RbI (290 K) | lab-measured | electronic permittivity 2.58
SnSe (along c, 298 K) | lab-measured | electronic permittivity 16
RbI (4 K) | lab-measured | electronic permittivity 2.59
SrF2 (Fm-3m, fluorite, 80 K) | lab-measured | electronic permittivity 2.07
PbTe (298 K) | lab-measured | electronic permittivity 36.9
As2Se3 (along c, 300 K) | lab-measured | electronic permittivity 8.8
PbTe (Fm-3m, cubic) | lab-measured | electronic permittivity 33
Mg2Sn (Fm-3m) | lab-measured | electronic permittivity 15.5